Values from experiment

formula	refractive index (measured)
HfO2 (film, at 500 nm, e-beam evaporated)	2
Na2SO4(H2O)10 (at 589 nm, monoclinic, single listed value)	1.396
ZnS (at 1500 nm, Irtran 2 material)	2.2706
Cu (at 207 nm)	1.04
CdS (at 1500 nm)	2.3
Zn3AgInS5 (at 1064 nm, in the basal plane, 298 K)	2.31
MnAl2O4 (Fd-3m, at 589 nm, spinel)	1.8
ThSiO4 (P21/c, at 589 nm, huttonite (monazite group), natural mineral, greatest principal value)	1.922